- Si3N4 (amorphous, film, at 488 nm): refractive index (lab-measured) 2.04
- Sr5(PO4)3Cl (at 589 nm, hexagonal, in the basal plane): refractive index (lab-measured) 1.65
- Si (at 1060 nm, 300 K): refractive index (lab-measured) 3.56
- KI (at 426 nm, Tl-doped): refractive index (lab-measured) 1.71